Q: What unit cell has been measured for Tl2Ba2CuO6 (Tl-2201)?
A: c = 23.2 Å.

Task: give the experimental result for CaCO3 (aragonite).
Answer: unit cell a = 4.959 Å, b = 7.968 Å, c = 5.741 Å

Task: give the experimental result for Sr(Ca0.5W0.5)O3 (Fm-3m, (NH4)3FeF6 type).
Answer: unit cell a = 8.2 Å

Task: give the experimental result for Cu5Zn8 (I-43m, gamma-brass type).
Answer: unit cell a = 8.869 Å

Task: give the experimental result for Ni1.5PMo12O40(H2O)29 (Fd-3m, cubic, structure type B).
Answer: unit cell a = 23.11 Å

Task: give the experimental result for ZrRuP (P-62m, Fe2P type, 298 K).
Answer: unit cell a = 6.459 Å, c = 3.778 Å

Q: What unit cell has been measured for Pd (Fm-3m, A1)?
A: a = 3.887 Å.

Task: give the experimental result for CdS (F-43m, film, cubic (zincblende), chemical bath deposited on ITO, annealed in N2 at 250 C).
Answer: unit cell a = 5.787 Å

Q: What unit cell has been measured for AgF2 (powder, orthorhombic)?
A: a = 5.813 Å, b = 5.529 Å, c = 5.073 Å.

Q: What unit cell has been measured for Pr (Im-3m, bcc, 1087 K)?
A: a = 4.13 Å.

Q: What unit cell has been measured for Co2.47Fe0.53Sn2S2 (trigonal)?
A: a = 5.367 Å, c = 13.206 Å.

Task: give the experimental result for K2PtCl4 (P4/mmm, 120 K).
Answer: unit cell a = 6.981 Å, c = 4.105 Å